Ba8Si46 is a metal ($E_g$ = 0 eV).

The band gap of CaAl2Si2 is 0 eV, as it is metallic.